Reported measurements

In the laboratory, Y0.41Th0.59B6 (cubic) shows a unit cell of a = 4.11 Å.
In the laboratory, Os (P63/mmc, hcp) shows a unit cell of a = 2.74 Å, c = 4.32 Å.
In the laboratory, ZrB2 (film, hexagonal, textured sputtered film, Zr-rich overall) shows a unit cell of c = 3.53 Å.
According to lab measurements, PdP2 (PdP2 type, 298 K) has a unit cell of a = 6.78 Å.
In the laboratory, GdNi3.2Ga1.8 (HoNi2.6Ga2.4 type) shows a unit cell of a = 8.73 Å, c = 4.13 Å.
According to lab measurements, Li2Pd3B (polycrystal) has a unit cell of a = 6.7 Å.
According to lab measurements, NaCl (powder) has a unit cell of a = 5.64 Å.
In the laboratory, Li2.67Ba6Sn4.33S16 (cubic) shows a unit cell of a = 14.6 Å.
According to lab measurements, ThC2 (cubic, 1773 K) has a unit cell of a = 5.81 Å.
In the laboratory, CsSbClF3 (I-42m) shows a unit cell of a = 9.94 Å, c = 11.61 Å.
According to lab measurements, HfSiO4 (I41/amd, hafnon, zircon type) has a unit cell of a = 6.58 Å, c = 5.98 Å.
According to lab measurements, UO2 (298 K) has a unit cell of a = 5.47 Å.
According to lab measurements, AgGaS2 (I-42d, chalcopyrite) has a unit cell of a = 5.74 Å.
In the laboratory, YBaCuFeO5 (P4mm) shows a unit cell of a = 3.86 Å, c = 7.64 Å.
According to lab measurements, Na2Pd3O4 (orthorhombic) has a unit cell of a = 3.04 Å.
According to lab measurements, PdTe2.3 (P-3m1, C6 type (CdI2)) has a unit cell of a = 4.04 Å, c = 5.13 Å.
In the laboratory, AmBr2 (P4/n, SrBr2 type) shows a unit cell of a = 11.59 Å, c = 7.12 Å.
In the laboratory, SnSb2Te4 (hexagonal) shows a unit cell of a = 4.31 Å, c = 41.7 Å.
In the laboratory, Ti2FeRu2.85Ir2.15B2 (P4/mbm, 298 K) shows a unit cell of a = 9.22 Å, c = 2.96 Å.
According to lab measurements, CaCl2 (hydrophilite) has a unit cell of a = 6.26 Å, b = 6.43 Å, c = 4.17 Å.
In the laboratory, TiO2 (I41/amd, anatase) shows a unit cell of a = 3.78 Å, c = 9.52 Å.
According to lab measurements, PdH0.6 (β, approximate hydrogen content, 298 K) has a unit cell of a = 4.02 Å.
In the laboratory, Mg3Si2O5(OH)4 (antigorite) shows a unit cell of a = 43.53 Å, b = 9.26 Å, c = 7.26 Å.
According to lab measurements, CeNi5Sn (P63/mmc, CeNi5Sn type) has a unit cell of a = 4.91 Å, c = 19.73 Å.